Experimental results

PtMnSb (F-43m, C1b) | experimental | Curie temperature 572 K
Co21Mo2B6 (Fm-3m, Cr23C6 type) | experimental | Curie temperature 545 K
GdMnSi | experimental | Curie temperature 315 K
EuO (bulk) | experimental | Curie temperature 69 K
Fe83B17 (amorphous, annealed) | experimental | Curie temperature 600 K
Zn2Ba2Fe12O22 | experimental | Curie temperature 374 K
La0.85K0.15MnO3 (made by pyrophoric method) | experimental | Curie temperature 310 K
EuO (coincides with metal-insulator transition) | experimental | Curie temperature 69 K